Values from experiment

By experiment, one obtains for Au (for Au) an activation energy of diffusion of 1.81 eV.
Measurements on LiCoO2 (ceramic, layered hexagonal, approximate value, up to 500 °C, near-stoichiometric Li content, for Li) yield an activation energy of diffusion of 0.8 eV.
Measurements on Na2S (Fm-3m, antifluorite, below 520 °C, extrinsic region, for Na) yield an activation energy of diffusion of 0.77 eV.
Measurements on SiO2 (amorphous, for Fe) yield an activation energy of diffusion of 1.51 eV.
Measurements on GaAs (film, effective value, undoped non-stoichiometric As-rich low-temperature-grown GaAs, for As) yield an activation energy of diffusion of 1.3 eV.
By experiment, one obtains for CoO (in air, for Fe) an activation energy of diffusion of 1.42 eV.
Measurements on KCl (anion diffusion via vacancy pairs only, from fit to tracer diffusion data, for Cl) yield an activation energy of diffusion of 2.49 eV.
By experiment, one obtains for Sn (I41/amd, white tin, for Ag, along a) an activation energy of diffusion of 0.802 eV.
By experiment, one obtains for Cu (dilute impurity, for Sb) an activation energy of diffusion of 1.83 eV.
By experiment, one obtains for YBa2Cu3O6.78 (powder, water vapour uptake at 270 Pa, for OH, 373 to 423 K) an activation energy of diffusion of 0.6 eV.
Measurements on ZnO (P63mc, interstitial Zn, Zn-excess ZnO, for Zn) yield an activation energy of diffusion of 0.55 eV.
Measurements on GaP (for Fe, 1253 to 1453 K) yield an activation energy of diffusion of 2.3 eV.
By experiment, one obtains for NiO (oxygen pressure 0.77 to 1.0 atm, for S) an activation energy of diffusion of 2.1075 eV.
By experiment, one obtains for AgCl (Fm-3m, NaCl type, for Cl, 573 to 673 K) an activation energy of diffusion of 1.58 eV.
Measurements on Si0.9Ge0.1 (for Sb) yield an activation energy of diffusion of 4.07 eV.
Measurements on SiO2 (amorphous, fused silica, molecular O2 diffusion, for O2) yield an activation energy of diffusion of 1.17 eV.
By experiment, one obtains for KCl (single-vacancy contribution, for Cl, 833 to 1033 K) an activation energy of diffusion of 2.1 eV.
Measurements on CdTe (independent of Cd vapour pressure, for Fe, 900 to 1173 K) yield an activation energy of diffusion of 0.77 eV.
Measurements on GaAs (apparent activation energy, for Mg) yield an activation energy of diffusion of 2.7 eV.
By experiment, one obtains for Si (intrinsic, inert ambient, for P) an activation energy of diffusion of 3.51 eV.
Measurements on CdTe (Cd pressure of congruent sublimation, for Tl, 873 to 1173 K) yield an activation energy of diffusion of 1.13 eV.
Measurements on CoO (for Co, 1240 to 1810 K) yield an activation energy of diffusion of 1.67 eV.
Measurements on Si (deuterium, for D) yield an activation energy of diffusion of 0.5 eV.
By experiment, one obtains for Si (intrinsic, singly negative vacancy term, for Sb) an activation energy of diffusion of 4.08 eV.
Measurements on NiO (bulk (lattice) diffusion, for Co) yield an activation energy of diffusion of 2.43 eV.
Measurements on Cd0.74Mn0.26Te (Cd-saturated vapour, for Mn, 723 to 1073 K) yield an activation energy of diffusion of 2.19 eV.
Measurements on GaAs (for O) yield an activation energy of diffusion of 1.1 eV.
By experiment, one obtains for SiO2 (amorphous, film, implanted source, for As) an activation energy of diffusion of 4.7 eV.
By experiment, one obtains for NaCl (heavily Sr-doped, mainly vacancy-pair diffusion, single-exponential fit, for Cl) an activation energy of diffusion of 2.7 eV.
By experiment, one obtains for Ti (P63/mmc, film, hcp, implanted He before clustering, dissociation mechanism, for He) an activation energy of diffusion of 1 eV.
By experiment, one obtains for Ni3Sn2 (P63/mmc, polycrystal, B8_2, for Ni, 1173 to 1375 K) an activation energy of diffusion of 2.96 eV.
Measurements on U (γ, for U) yield an activation energy of diffusion of 1.19 eV.